Laboratory data

formula	formation enthalpy (measured) [kJ/mol]
LaCl3	-1081.6
FeSi (cubic)	-80.4
NH4N3 (solid)	114
TaSi2	-109.3
HPO3 (amorphous)	-977
HgO (red, 298 K)	-90.71
Na2SO4 (III, 298 K)	-1381.4
SiO2 (P3121, α-quartz, 298 K)	-910.9
FeSe0.96 (tetragonal, 298 K)	-66.9
Mg3N2 (α, 298 K)	-461.1
In2O3 (α, 298 K)	-925.92
AuCl (298.15 K)	-35.15
CsCl (298 K)	-443.04
CaCl2(H2O)6 (298 K)	-2609
Ni2Si (298 K)	-142.7
MoS2 (298 K)	-275.31
UPb3 (AuCu3 type, 298.15 K)	-65.92
Mg2Pb (cubic, 298 K)	-48.1
BeI2(NH3)4 (298.15 K)	-868.6
PuCl3 (298 K)	-959.8
AgIO3	-171.5
EuTe	-389.9
AlH3 (polymeric solid, 298 K)	-11
UO2F2(H2O)3 (298.15 K)	-2534.4
TiO2 (rutile, 298 K)	-944.75
CdGeP2	-97.2
FeCO3	-738.28
NiSi2 (298 K)	-94.5
MoO3 (298 K)	-745.5
MgFe2O4 (α, cubic)	-1428
PI3 (298 K)	-45.61
HfCl3	-778